Laboratory data

According to lab measurements, CaCO3 (R-3c, calcite, average over directions) has a thermal conductivity of 3.59 W/(m K).
According to lab measurements, Mo2B5 (hexagonal) has a thermal conductivity of 47.2 W/(m K).
In the laboratory, SnSe (polycrystal, total, nanostructured arc-melted pellet, 675 K) shows a thermal conductivity of 0.4 W/(m K).
According to lab measurements, LiH (in helium, 445 K) has a thermal conductivity of 5.92 W/(m K).